Reported measurements

By experiment, one obtains for Pt(NH3)2Cl2 (at 589 nm, middle principal value) a refractive index of 1.79.
By experiment, one obtains for NH4Sm(SeO4)2 (at 589 nm, greatest principal value) a refractive index of 1.704.
By experiment, one obtains for CuFe6(PO4)4(OH)8(H2O)4 (at 589 nm, chalcosiderite, single value) a refractive index of 1.84.
Measurements on AlO(OH) (at 589 nm, boehmite, middle principal value) yield a refractive index of 1.659.
By experiment, one obtains for Be3Al2Si6O18 (at 589 nm, beryl, in the basal plane, 298 K) a refractive index of 1.581.
Measurements on MgO (at 360 nm) yield a refractive index of 1.77.
By experiment, one obtains for NaF (at 912 nm) a refractive index of 1.322.
Measurements on Al2SiO5 (at 589 nm, andalusite, natural mineral, least principal value) yield a refractive index of 1.631.
Measurements on Y4GeO8 (at 589 nm, greatest principal value) yield a refractive index of 1.887.
Measurements on MgO (Fm-3m, at 589 nm, periclase) yield a refractive index of 1.738.
By experiment, one obtains for Zn (at 545 nm, in the basal plane) a refractive index of 0.9725.
Measurements on Na(NH4)H(PO4)(H2O)4 (at 589 nm, stercorite, middle principal value) yield a refractive index of 1.442.
By experiment, one obtains for CaF2 (at 546.1 nm, fluorite, 293 K) a refractive index of 1.435.
By experiment, one obtains for Al2Si2O5(OH)4 (at 589 nm, kaolin, single value) a refractive index of 1.57.
By experiment, one obtains for BaB2O4 (at 404.66 nm, in the basal plane) a refractive index of 1.6927.
Measurements on Ag3AsS3 (R3c, at 671 nm, proustite, in the basal plane) yield a refractive index of 2.979.
By experiment, one obtains for (UO3)6SO3(H2O)10 (at 589 nm, least principal value) a refractive index of 1.72.
Measurements on CdS (film, sputtered film, middle of transparent range) yield a refractive index of 2.52.
By experiment, one obtains for (PbCO3)2Pb(OH)2 (at 589 nm, along c) a refractive index of 1.94.
By experiment, one obtains for NH4H2PO4 (at 500 nm, along c) a refractive index of 1.483.
By experiment, one obtains for K2HgCl4(H2O) (at 589 nm, greatest principal value) a refractive index of 1.699.
By experiment, one obtains for Al(OH)3 (powder, mean index, mineral filler) a refractive index of 1.58.
Measurements on KFe(SO4)2 (C2/m, at 589 nm, yavapaiite, greatest principal value) yield a refractive index of 1.698.
By experiment, one obtains for BaTiO3 (cubic, above 130 C) a refractive index of 2.42.
By experiment, one obtains for Gd2(MoO4)3 (at 1064.2 nm, orthorhombic, middle principal value) a refractive index of 1.8146.
By experiment, one obtains for CsCe(SO4)2(H2O)4 (P21/c, at 435 nm, least principal value) a refractive index of 1.538.
By experiment, one obtains for K6Ce4(SO4)9(H2O)8 (C2/c, at 591 nm, monoclinic, greatest principal value, 298 K) a refractive index of 1.567.
By experiment, one obtains for Al2O3 (R-3c, at 589 nm, corundum, natural blue sapphire, Jiangsu, along c) a refractive index of 1.763.
By experiment, one obtains for LiNbO3 (R3c, at 633 nm, congruent composition, Li/Nb = 0.944, in the basal plane) a refractive index of 2.286.
By experiment, one obtains for BaHPO4 (at 589 nm, orthorhombic, middle principal value) a refractive index of 1.63.
Measurements on Ca10(PO4)6(OH)2 (at 583 nm, monoclinic hydroxyapatite, hydrothermally grown, mimetically twinned, along c) yield a refractive index of 1.644.
Measurements on FeSO4(H2O)5 (at 589 nm, siderotil, middle principal value) yield a refractive index of 1.536.